| compound | Debye temperature [K], measured |
|---|---|
| Dy (α′, elastic, 0 K) | 183 |
| HfMoNbTiZr (as-cast, arc-melted, calorimetric) | 263 |
| NaCl (calorimetric) | 280 |
| Cu2SnS3 | 218 |